Values from experiment

Experiments find that Ni (cubic) has a melting point of 1453 °C.
Experiments find that Ga has a melting point of 27.8 °C.
Experiment gives Nb3Al (melts with decomposition) a melting point of 2040 °C.
Experiments find that BBr3 has a melting point of -48.8 °C.
Experiment gives ZnGeP2 (I-42d, chalcopyrite) a melting point of 1025 °C.
Experiment gives Al6Si2O13 (mullite, incongruent, decomposes to corundum and liquid silica) a melting point of 1920 °C.
Experiments find that NH4SbCl6 (β, congruent) has a melting point of 375 °C.
Experiment gives KNO3 a melting point of 334.5 °C.
Experiments find that MgSO4 has a melting point of 1137 °C.
Experiment gives CaTiSiO5 (sphene, congruent, synthetic) a melting point of 1382 °C.
Experiment gives ZrN a melting point of 2955 °C.
Experiment gives K2SrCl4 a melting point of 602 °C.
Experiment gives RbBr (cubic) a melting point of 682 °C.
Experiment gives ScC a melting point of 1797 °C.
Experiments find that KBO2 (hexagonal) has a melting point of 947 °C.
Experiments find that Fe (coarsely rounded value) has a melting point of 1550 °C.